{"formula": "Zr (Im-3m, polycrystal, β, for C, 1373 to 1873 K)", "source": "lab-measured", "activation energy of diffusion [kcal/mol]": 34.2}
{"formula": "Ni (for Ni, 1369 to 1668 K)", "source": "lab-measured", "activation energy of diffusion [kcal/mol]": 68}
{"formula": "Ag0.665Au0.134Pd0.204 (partial chemical diffusion coefficient, direct term, Pd as dependent component, for Ag, 898 to 1313 K)", "source": "lab-measured", "activation energy of diffusion [kcal/mol]": 48.9}
{"formula": "Cu (polycrystal, for Lu, 1130 to 1283 K)", "source": "lab-measured", "activation energy of diffusion [kcal/mol]": 26.15}
{"formula": "Au0.8Ni0.2 (63Ni tracer, for Ni, 1153 to 1213 K)", "source": "lab-measured", "activation energy of diffusion [kcal/mol]": 47.8}
{"formula": "Co0.699Ni0.301 (for Ni, 1045 to 1172 K)", "source": "lab-measured", "activation energy of diffusion [kcal/mol]": 68.5}
{"formula": "Ag2S (β (monoclinic, low-temperature), approximate value, below 177 C, for Ag)", "source": "lab-measured", "activation energy of diffusion [kcal/mol]": 10.5}
{"formula": "C (for Th, along c, 2073 to 2473 K)", "source": "lab-measured", "activation energy of diffusion [kcal/mol]": 114.7}
{"formula": "Fe (Fm-3m, γ (fcc), dilute, for O)", "source": "lab-measured", "activation energy of diffusion [kcal/mol]": 40.2}
{"formula": "Cu0.902Pt0.098 (for Cu, 1172 to 1319 K)", "source": "lab-measured", "activation energy of diffusion [kcal/mol]": 52.8}
{"formula": "Ti (Im-3m, β, for Cr, 1173 to 1523 K)", "source": "lab-measured", "activation energy of diffusion [kcal/mol]": 35.3}
{"formula": "Cu0.88Al0.12 (for Al)", "source": "lab-measured", "activation energy of diffusion [kcal/mol]": 48}
{"formula": "Zn (for Cu, in the basal plane, 611 to 688 K)", "source": "lab-measured", "activation energy of diffusion [kcal/mol]": 29.92}
{"formula": "Na2Si5O11 (amorphous, glass, self-diffusion, for Na, 473 to 773 K)", "source": "lab-measured", "activation energy of diffusion [kcal/mol]": 21.3}
{"formula": "CaAl2Si2O8 (anorthite, volume diffusion component, for Ar)", "source": "lab-measured", "activation energy of diffusion [kcal/mol]": 55.9}
{"formula": "Ni0.8981Cr0.1Mn0.0019 (for Cr, 1373 to 1533 K)", "source": "lab-measured", "activation energy of diffusion [kcal/mol]": 66.5}
{"formula": "Ti (polycrystal, β, for C, 1423 to 1923 K)", "source": "lab-measured", "activation energy of diffusion [kcal/mol]": 19.8}
{"formula": "Al0.449Ni0.551 (polycrystal, for Co, 1323 to 1623 K)", "source": "lab-measured", "activation energy of diffusion [kcal/mol]": 47.1}
{"formula": "Co0.938Ni0.062 (for Co, 1486 to 1641 K)", "source": "lab-measured", "activation energy of diffusion [kcal/mol]": 72.9}
{"formula": "Fe0.757Ni0.241Nb0.002 (for Fe, 1273 to 1473 K)", "source": "lab-measured", "activation energy of diffusion [kcal/mol]": 85.2}
{"formula": "MgO (Fm-3m, periclase, for O, 1573 to 2023 K)", "source": "lab-measured", "activation energy of diffusion [kcal/mol]": 62.4}
{"formula": "Mo (for Cr, 1273 to 1423 K)", "source": "lab-measured", "activation energy of diffusion [kcal/mol]": 81.8}
{"formula": "Fe3O4 (polycrystal, for Fe, 1023 to 1273 K)", "source": "lab-measured", "activation energy of diffusion [kcal/mol]": 55}
{"formula": "Be (cast Be, for Ni, 1173 to 1473 K)", "source": "lab-measured", "activation energy of diffusion [kcal/mol]": 58}
{"formula": "Ti (polycrystal, β, 99.62% pure, for U, 1188 to 1473 K)", "source": "lab-measured", "activation energy of diffusion [kcal/mol]": 29.3}
{"formula": "CoO (lattice diffusion, for Co)", "source": "lab-measured", "activation energy of diffusion [kcal/mol]": 38.4}
{"formula": "Fe (polycrystal, α, for Ni, 953 to 1073 K)", "source": "lab-measured", "activation energy of diffusion [kcal/mol]": 56}
{"formula": "Fe (self-diffusion, high-temperature data, for Fe)", "source": "lab-measured", "activation energy of diffusion [kcal/mol]": 64}
{"formula": "Fe (polycrystal, α, paramagnetic, for Au, 1073 to 1173 K)", "source": "lab-measured", "activation energy of diffusion [kcal/mol]": 62.4}
{"formula": "Ti (polycrystal, β, lower-energy term of two, for Co, 1173 to 1873 K)", "source": "lab-measured", "activation energy of diffusion [kcal/mol]": 30.6}
{"formula": "Nb (polycrystal, for O, 313 to 423 K)", "source": "lab-measured", "activation energy of diffusion [kcal/mol]": 26.91}
{"formula": "LiF (self-diffusion, for Li)", "source": "lab-measured", "activation energy of diffusion [kcal/mol]": 43}